Experimental results

When GaAs ((100) face, n-type, clean surface, with Pb) is measured, the Schottky barrier for electrons is 0.8 eV.
When CdSe (vacuum-cleaved, with Ag) is measured, the Schottky barrier for electrons is 0.43 eV.
Researchers measured GaAs (n-type, amorphous alloy contact, annealed 350 C 3 h, with Nb47Ni53) and found that its Schottky barrier for electrons is 0.73 eV.
Researchers measured GaAs ((100) face, n-type, no interlayer, with Ti) and found that its Schottky barrier for electrons is 0.83 eV.
Researchers measured Si ((111) face, intimate contact on vacuum-cleaved surface, with Pb) and found that its Schottky barrier for electrons is 0.61 eV.
Researchers measured GaAs (vacuum cleaved, with Be, 300 K) and found that its Schottky barrier for electrons is 0.81 eV.
When CdTe (vacuum-cleaved surface, with Pt, 298 K) is measured, the Schottky barrier for electrons is 0.76 eV.
When Ge ((111) face, 2.5e+15 carriers per cm³, Sb-doped n-type, mean of Gaussian distribution over contacts, effective barrier from non-ideal diodes, with Pd, 298 K) is measured, the Schottky barrier for electrons is 0.529 eV.
Researchers measured In0.1Ga0.9N (film, 6e+17 carriers per cm³, n-type, contact annealed at 500 C, with Ir) and found that its Schottky barrier for electrons is 1.07 eV.
When GaAs (vacuum cleaved, with Al, 77 K) is measured, the Schottky barrier for electrons is 0.88 eV.
When GaAs (n-type, vacuum-cleaved surface, with Ag, 300 K) is measured, the Schottky barrier for electrons is 0.88 eV.
When ZnSe (n-type, highest reported value, with Fe, 300 K) is measured, the Schottky barrier for electrons is 1.11 eV.